Values from experiment

composition, source, linear thermal expansion coefficient [10⁻⁶/K]
"Zr (along c, 293 K)", measured, 6.39
"NiSi (film, approximate average for polycrystalline thin film)", measured, 12
"NdBa0.5Sr0.5Co2O5 (P4/mmm, ceramic, tetragonal layered double perovskite, oxygen content 5+delta; includes oxygen loss on heating, 673 to 873 K)", measured, 25.55
Cr (298 K), measured, 5.94
"Pb0.884Cd0.116Te (Fm-3m, powder, rocksalt, 300 K)", measured, 20.7
"FeF2 (P42/mnm, rutile, along c, 683 K)", measured, -10.2
"YSi2 (approximate, 1173 K)", measured, 9.8
"WC (polycrystal, 800 K)", measured, 4.8
Pt (273 to 1273 K), measured, 10.2
"Al2O3 (ceramic, 99% alumina ceramic, 298 to 773 K)", measured, 7.4
B4C (below 500 C), measured, 4.5
"Mo2Ti2AlC3 (polycrystal, hot-pressed, 99% dense, 350 to 1100 K)", measured, 11.3